Reported measurements

| compound | unit cell, lab-measured |
|---|---|
| Pb4S3I2 (orthorhombic, high-pressure phase, quenched) | a = 8.129 Å, b = 15.561 Å, c = 8.182 Å |
| Cu8SiS6 (orthorhombic) | a = 6.992 Å |